Measured properties

Zr2PdH2.2 (amorphous, high-temperature limit, non-Arrhenius below, for H, 425 to 558 K) by measurement -> activation energy of diffusion 0.51 eV
Fe (Im-3m, bcc, for Fe) by measurement -> activation energy of diffusion 2.55 eV